Values from experiment

## SrH2
Lab-measured results
density: 3.269 g/cm³

## CdTe (300 K)
Lab-measured results
density: 6 g/cm³

## CaCuSiO4(H2O) (P21/c, stringhamite, calculated from unit cell)
Lab-measured results
density: 3.359 g/cm³

## PbSO4 (II, 288 K)
Lab-measured results
density: 6.2907 g/cm³

## C (Fd-3m, diamond, natural mineral, specific gravity)
Lab-measured results
density: 3.5 g/cm³

## CsI (unactivated, 298 K)
Lab-measured results
density: 4.51 g/cm³

## MnS2 (Pa-3, hauerite (pyrite type))
Lab-measured results
density: 3.5 g/cm³

## Sn (tetragonal (white))
Lab-measured results
density: 7.31 g/cm³

## Rb2In4O7 (P-31m, calculated from X-ray cell)
Lab-measured results
density: 6.13 g/cm³

## Zn3B4O9 (powder, amorphous)
Lab-measured results
density: 3.64 g/cm³

## ThO2 (cubic, 298 K)
Lab-measured results
density: 9.991 g/cm³

## FeZr(PO4)2(H2O)4 (P21/c, mahlmoodite, calculated from X-ray cell)
Lab-measured results
density: 2.877 g/cm³

## S (gamma, monoclinic, given as specific gravity)
Lab-measured results
density: 2.05 g/cm³

## BaCl2
Lab-measured results
density: 3.888 g/cm³

## BaSm2S4 (Pnma, CaFe2O4 type)
Lab-measured results
density: 4.92 g/cm³

## TiO2 (akaogiite)
Lab-measured results
density: 4.72 g/cm³

## CdTe (cubic, 77 K)
Lab-measured results
density: 5.86 g/cm³

## LiCl (theoretical density)
Lab-measured results
density: 2.07 g/cm³

## CuY3SnS7 (hexagonal)
Lab-measured results
density: 4.468 g/cm³

## Pr (β, 293 K)
Lab-measured results
density: 6.64 g/cm³

## K2CO3(H2O)
Lab-measured results
density: 2.222 g/cm³

## UOs2 (Fd-3m, MgCu2 type (C15), 297 K)
Lab-measured results
density: 19.42 g/cm³

## Na2CrO4 (orthorhombic, 298 K)
Lab-measured results
density: 2.723 g/cm³

## TeO2
Lab-measured results
density: 5.99 g/cm³

## Al2O3 (R-3c, ceramic, corundum, hot-pressed, 99.7% Al2O3)
Lab-measured results
density: 4 g/cm³

## VP (hexagonal)
Lab-measured results
density: 4.7 g/cm³

## Fe (polycrystal, electrolytic iron)
Lab-measured results
density: 7.8 g/cm³

## NH4MnCl3 (Pm-3m, cubic perovskite, 298 K)
Lab-measured results
density: 2.29 g/cm³

## Tm2Pb3Sn3S12 (orthorhombic, calculated from X-ray cell)
Lab-measured results
density: 6.293 g/cm³

## KGd(WO4)2 (C2/c, monoclinic)
Lab-measured results
density: 7.27 g/cm³

## PuAs (fcc)
Lab-measured results
density: 10.39 g/cm³

## CuEr3GeS7 (hexagonal, calculated from X-ray cell)
Lab-measured results
density: 6.0248 g/cm³